Experimental results

LiBr(H2O) (298.15 K) was studied experimentally, and its standard entropy equals 110 J/(mol K).
As measured, NiF2 is found to have a standard entropy of 74 J/(mol K).
Li2SiO3 (Cmc21, orthorhombic, 298 K) was studied experimentally, and its standard entropy equals 83.7 J/(mol K).